Mo2C (hexagonal) | experimental | resistivity 57 μΩ cm
Ni (fcc, 273 K) | experimental | resistivity 6.58 μΩ cm